Measured properties

AgCl (infrared) by measurement -> refractive index 2
Cu(OH)IO3 (at 589 nm, middle principal value) by measurement -> refractive index 2
Cr (at 550 nm) by measurement -> refractive index 3.1
Ca2(UO2)3(PO4)2(OH)4(H2O)4 (at 589 nm, phurcalite, least principal value) by measurement -> refractive index 1.7
CaCl2 (Pnnm, at 589 nm, C35, greatest principal value) by measurement -> refractive index 1.6
PbF2 (β, high-frequency electronic limit, n infinity) by measurement -> refractive index 1.7
InPO4 (orthorhombic, least principal value) by measurement -> refractive index 1.6
Al3BO6 (at 589 nm, least principal value) by measurement -> refractive index 1.6
Ca0.66Fe1.34Si2O6 (at 589 nm, clinopyroxene, middle principal value) by measurement -> refractive index 1.8
Na2Al2Si3O10(H2O)2 (at 589 nm, natrolite, middle principal value, 298 K) by measurement -> refractive index 1.5
SiO2 (quartz, single value for birefringent crystal) by measurement -> refractive index 1.6
Gd2SiO5 (at 440 nm) by measurement -> refractive index 1.9